Laboratory data

Researchers measured Pb(Zn0.0667Nb0.1333Zr0.4Ti0.4)O3 (ceramic, perovskite, 0.3 wt% NiO doped, poled ceramic) and found that its piezoelectric coefficient d33 is 342 pC/N.
When K0.5Na0.5NbO3 (ceramic, 98% dense) is measured, the piezoelectric coefficient d33 is 107 pC/N.
Researchers measured Ba0.777Pb0.090Ca0.133TiO3 (ceramic, tetragonal perovskite, poled ceramic) and found that its piezoelectric coefficient d33 is 60 pC/N.
When (Pb0.6Ba0.4)Nb2O6 (ceramic) is measured, the piezoelectric coefficient d33 is 220 pC/N.
Researchers measured BaTiO3 (ceramic, tetragonal, 110-textured, 75 um grains, 800 nm domains) and found that its piezoelectric coefficient d33 is 788 pC/N.
When BaTiO3 (ceramic, poled ceramic) is measured, the piezoelectric coefficient d33 is 180 pC/N.
Researchers measured (Na0.5K0.5)0.97La0.01Nb0.95Ta0.05O3 (ceramic, perovskite) and found that its piezoelectric coefficient d33 is 119 pC/N.
When Na0.5K0.5NbO3 (ceramic, poled ceramic) is measured, the piezoelectric coefficient d33 is 127 pC/N.
Researchers measured Pb(Zn0.3067Nb0.6133Ti0.08)O3 (pseudocubic cube-face cut, flux-grown) and found that its piezoelectric coefficient d33 is 2500 pC/N.
Researchers measured LiTaO3 (trigonal, 298 K) and found that its piezoelectric coefficient d33 is 9.2 pC/N.
Researchers measured PbZr0.52Ti0.48O3 (bulk) and found that its piezoelectric coefficient d33 is 223 pC/N.
Researchers measured PbNb2O6 (ceramic, orthorhombic K-tungsten bronze, poled) and found that its piezoelectric coefficient d33 is 85 pC/N.
Researchers measured K0.47Na0.53NbO3 (orthorhombic) and found that its piezoelectric coefficient d33 is 104 pC/N.
Researchers measured (K0.5Na0.5NbO3)0.948(LiSbO3)0.052 and found that its piezoelectric coefficient d33 is 286 pC/N.
When BaTiO3 (ceramic, 298 K) is measured, the piezoelectric coefficient d33 is 152 pC/N.
When K0.465Na0.465Li0.07NbO3 (ceramic) is measured, the piezoelectric coefficient d33 is 155 pC/N.
Researchers measured Bi0.47Na0.47Ba0.06TiO3 (ceramic, poled, at rhombohedral-tetragonal phase boundary) and found that its piezoelectric coefficient d33 is 129 pC/N.
Researchers measured (Na0.5Bi0.5)0.92Ba0.08TiO3 and found that its piezoelectric coefficient d33 is 125 pC/N.
When Na0.4655K0.4655Li0.019Ca0.05Nb0.76Ta0.19Zr0.05O3 (ceramic, poled ceramic with 2 per mille MnO2 added) is measured, the piezoelectric coefficient d33 is 320 pC/N.
Researchers measured Na0.4418Bi0.4418Ba0.0564Sr0.06TiO3 (ceramic) and found that its piezoelectric coefficient d33 is 180 pC/N.
When BaTiO3 (tetragonal perovskite, mono-domain) is measured, the piezoelectric coefficient d33 is 149 pC/N.
When Na0.49Bi0.49Ba0.02TiO3 (rhombohedral perovskite, poled at 3 kV/mm, maximum, pseudocubic axes, along [001], 298 K) is measured, the piezoelectric coefficient d33 is 60 pC/N.
When Bi0.78Ba0.22Fe0.74Zn0.02Ti0.24O3 (ceramic, perovskite, Mn-doped, poled, 298 K) is measured, the piezoelectric coefficient d33 is 75 pC/N.
Researchers measured Pb(Zn0.2933Nb0.5867Ti0.12)O3 (tetragonal, poled along the measured direction, along [001]) and found that its piezoelectric coefficient d33 is 500 pC/N.
Researchers measured Sr0.92Gd0.053Bi4Ti4O15 (ceramic, orthorhombic Aurivillius, with 0.2 wt% Cr2O3 added) and found that its piezoelectric coefficient d33 is 28 pC/N.
When PbNb2O6 (longitudinal coefficient) is measured, the piezoelectric coefficient d33 is 80 pC/N.
Researchers measured K0.47Na0.47Li0.05Ag0.01Nb0.95Ta0.05O3 (ceramic, perovskite, poled ceramic, 298 K) and found that its piezoelectric coefficient d33 is 216 pC/N.
When Pb0.988(Ti0.48Zr0.52)0.976Nb0.024O3 (ceramic) is measured, the piezoelectric coefficient d33 is 374 pC/N.
Researchers measured GeTe (film, effective value from converse effect, local tip measurement) and found that its piezoelectric coefficient d33 is 4.4 pC/N.
Researchers measured Na0.5Bi0.5TiO3 (R3c, rhombohedral R3c, 298 K) and found that its piezoelectric coefficient d33 is 91 pC/N.
Researchers measured PbNb2O6 (orthorhombic (mm2)) and found that its piezoelectric coefficient d33 is 60 pC/N.
When Pb(Mg0.3333Nb0.6667)0.67Ti0.33O3 (small signal, poled) is measured, the piezoelectric coefficient d33 is 2820 pC/N.